Values from experiment

CuInSe2 (film, 8.2e+17 carriers per cm³, p-type, evaporated at 523, annealed at 573) by measurement -> hole mobility 23 cm²/(V s)
InSb (F-43m, zincblende, 293 K) by measurement -> hole mobility 500 cm²/(V s)
GaN (p-type, Mg-doped, highest reported) by measurement -> hole mobility 39 cm²/(V s)
PbSe (4.2e+19 carriers per cm³, p-type, doped with 0.41 at% Na and 1.91 at% Cl, Hall, 300 K) by measurement -> hole mobility 270 cm²/(V s)
HgBr0.25I1.75 by measurement -> hole mobility 0.1 cm²/(V s)
Si (Fd-3m, 1e+14 carriers per cm³, diamond, p-type, Hall) by measurement -> hole mobility 430 cm²/(V s)
Si (polycrystal, 298 K) by measurement -> hole mobility 100 cm²/(V s)
ZnSiAs2 (I-42d, 1e+16 carriers per cm³, p-type, grown from stoichiometric melt, Hall, 298 K) by measurement -> hole mobility 22 cm²/(V s)
CdTe (maximum reported, 298 K) by measurement -> hole mobility 70 cm²/(V s)
Si (film, 4.9e+15 carriers per cm³, p-type, 1.5 um (111) heteroepitaxial film on spinel, as deposited, Hall) by measurement -> hole mobility 330 cm²/(V s)
GaN (film, 2.5e+17 carriers per cm³, p-type, Mg-doped, 0.3 um layer, Hall, 298 K) by measurement -> hole mobility 9 cm²/(V s)
InP (drift, 300 K) by measurement -> hole mobility 150 cm²/(V s)